In the laboratory, Pb (approximate) shows a shear modulus of 5.4 GPa. In the laboratory, MgO (Fm-3m, rocksalt) shows a shear modulus of 131 GPa. In the laboratory, VC (298 K) shows a shear modulus of 157 GPa. In the laboratory, AlN (ceramic) shows a shear modulus of 140 GPa. According to lab measurements, Zn (single-crystal shear on glide plane along glide direction) has a shear modulus of 40.01 GPa. In the laboratory, (ZrO2)0.88(Y2O3)0.12 (Fm-3m, fluorite, Hill average from single-crystal constants, 298 K) shows a shear modulus of 83.7 GPa. According to lab measurements, Pt (wire, 373 K) has a shear modulus of 57.7 GPa. According to lab measurements, Ni (Fm-3m, fcc) has a shear modulus of 78 GPa. In the laboratory, Au (fcc, minimum over crystal directions) shows a shear modulus of 18.8 GPa. According to lab measurements, Mg (polycrystal) has a shear modulus of 17.651 GPa. According to lab measurements, Cd (along 30 deg from c) has a shear modulus of 18.03 GPa. In the laboratory, La (low reliability) shows a shear modulus of 14.7 GPa. In the laboratory, Zr (P63/mmc, α (hcp)) shows a shear modulus of 36 GPa. In the laboratory, SiC (P63mc, ceramic, 6H, representative of fully dense polycrystal) shows a shear modulus of 194 GPa. In the laboratory, Mg (polycrystal) shows a shear modulus of 17.64 GPa. In the laboratory, Ce (γ, 298 K) shows a shear modulus of 13.5 GPa.